Task: give the experimental result for C (Fd-3m, diamond, degenerate TO/LO mode, 300 K).
Answer: zone-centre TO phonon 39.9 THz

Task: give the experimental result for RbI (Fm-3m, NaCl type).
Answer: zone-centre TO phonon 2.31 THz

Q: What zone-centre TO phonon has been measured for InSb (cubic)?
A: 5.34 THz.

Q: What zone-centre TO phonon has been measured for Sn (Fd-3m, α (diamond))?
A: 6 THz.

Q: What zone-centre TO phonon has been measured for RbI (Fm-3m, NaCl structure, reststrahlen frequency)?
A: 2.387 THz.

Task: give the experimental result for Si (n-doped, zone-centre optical phonon, under photoexcitation).
Answer: zone-centre TO phonon 15.3 THz

Task: give the experimental result for KCl.
Answer: zone-centre TO phonon 4.47 THz

Q: What zone-centre TO phonon has been measured for InSb (298 K)?
A: 5.21 THz.